Ga0.51In0.49P possesses a forbidden gap of approximately 1.9 eV.

For tetraindium tritelluride (In4Te3), the forbidden gap is about 0.48 eV.